Experimental results

Al2O3 (ceramic, 99.5% pure, at 1 MHz) by measurement -> static permittivity 9.9
C (diamond, at 300 GHz, partly sample-dependent) by measurement -> static permittivity 5.76
TiO2 (brookite, natural mineral sample) by measurement -> static permittivity 80
Pb0.75Ca0.25Al0.5Nb0.5O3 (ceramic, at 4.7 GHz) by measurement -> static permittivity 35
Ta2O5 (film, high-k gate dielectric) by measurement -> static permittivity 25
Ba5SrTa4TiO18 (ceramic, microwave) by measurement -> static permittivity 34.9
PbNb2O6 (ceramic, orthorhombic, 81.0% dense, 298 K) by measurement -> static permittivity 227
Bi0.98Sr0.02Fe0.98Mn0.02O3 (R3c, film, rhombohedrally distorted perovskite, at 100 kHz, annealed at 550 C) by measurement -> static permittivity 272
BeO (ceramic, 99% pure, at 1 MHz, 298 K) by measurement -> static permittivity 6.4
LiNbO3 (clamped, in the basal plane, 299 K) by measurement -> static permittivity 45.6
PbZn0.3033Nb0.6067Ti0.09O3 (tetragonal perovskite, constant stress (free), poled along [001], along [001], 403 K) by measurement -> static permittivity 1880
La0.33TaO3 (ceramic, at 3.8 GHz) by measurement -> static permittivity 50
BaTiO3 (tetragonal, clamped, in the basal plane) by measurement -> static permittivity 2200
CaZr0.987Ti0.013O3 (ceramic, at 1.6 kHz, 293 K) by measurement -> static permittivity 32.9
PbZr0.45Ti0.55O3 (film, epitaxial, sputtered, on Pt on MgO, along [001]) by measurement -> static permittivity 400
MgO (approximate) by measurement -> static permittivity 9
BN (at 10 kHz, 283 K) by measurement -> static permittivity 4.15
Pb(Zn0.3033Nb0.6067Ti0.09)O3 (33 component, morphotropic phase boundary composition, 298 K) by measurement -> static permittivity 2200
Ba0.75Sr0.25TiO3 (film, 30 nm thick film, rf sputtered at 660 C on Pt) by measurement -> static permittivity 250
Si3N4 (amorphous, film) by measurement -> static permittivity 6.1
Fe0.5Mn0.5WO4 (P2/c, wolframite) by measurement -> static permittivity 12.51
MgSO4(H2O)7 (orthorhombic, static (infinite wavelength), along a) by measurement -> static permittivity 5.26
Ta2O5 (film, 61 nm ECR-PECVD film on Si) by measurement -> static permittivity 25
(K0.44Na0.52Li0.04)(Nb0.86Ta0.10Sb0.04)O3 (film, at 1 MHz, as-deposited by aerosol deposition on zirconia substrate) by measurement -> static permittivity 81